{"formula": "Cr4B", "source": "measured", "melting point [°C]": 1649}
{"formula": "Pm", "source": "measured", "melting point [°C]": 1042}